Values from experiment

Mg3Zn2Cu2Ni2 (cubic) | lab-measured | unit cell a = 7.03 Å
Nb0.66Ir0.34 (P42/mnm, σ-phase) | lab-measured | unit cell a = 9.892 Å, c = 5.072 Å